When CrCl2 is measured, the unit cell is a = 6.638 Å, b = 5.984 Å, c = 3.476 Å.
Researchers measured CrTa2O6 (monoclinic trirutile) and found that its unit cell is a = 4.738 Å, b = 4.741 Å, c = 9.297 Å.
Researchers measured Na2BeF4 (orthorhombic S1_2) and found that its unit cell is a = 4.896 Å, b = 10.925 Å, c = 6.572 Å.
When Co(H2O)6SnCl6 (S6_1) is measured, the unit cell is a = 10.62 Å, c = 10.91 Å.
Researchers measured Cu0.5Ni1.25Sn1.25S4 (Fd-3m, spinel) and found that its unit cell is a = 10.31 Å.
When Ta44Ni30Al12C14 (Fd-3m, eta (filled Ti2Ni type)) is measured, the unit cell is a = 11.49 Å.
Researchers measured YBa2Cu3O7 (orthorhombic) and found that its unit cell is a = 3.824 Å, b = 3.887 Å, c = 11.657 Å.
Researchers measured CoS (P63/mmc, NiAs type, basal-plane metal-metal distance) and found that its unit cell is a = 3.36 Å.